Values from experiment

Mg (for Ag, in the basal plane, 752 to 913 K) by measurement -> diffusion prefactor D0 18 cm²/s
Cu0.55Zn0.45 (β-brass, below 1100 K, for Zn) by measurement -> diffusion prefactor D0 0.024 cm²/s
Fe (Im-3m, bcc, for C) by measurement -> diffusion prefactor D0 0.0041 cm²/s
Sn (for Ag, along [001], 400 to 510 K) by measurement -> diffusion prefactor D0 0.0071 cm²/s
Fe (Im-3m, alpha, chemical diffusion, for Ti, 1348 to 1498 K) by measurement -> diffusion prefactor D0 3.15 cm²/s
U (bcc, for U) by measurement -> diffusion prefactor D0 0.0012 cm²/s
PbCl2 (for Pb, 453 to 543 K) by measurement -> diffusion prefactor D0 120 cm²/s
Fe (γ, for W, 1258 to 1578 K) by measurement -> diffusion prefactor D0 0.51 cm²/s
Pb (below 0.12 at% Ag, for Ag, 493 to 558 K) by measurement -> diffusion prefactor D0 0.074 cm²/s
Ag (bulk self-diffusion, for Ag) by measurement -> diffusion prefactor D0 1 cm²/s
Ni (polycrystal, for V, 1073 to 1573 K) by measurement -> diffusion prefactor D0 0.87 cm²/s
W (for W, 2973 to 3503 K) by measurement -> diffusion prefactor D0 42.8 cm²/s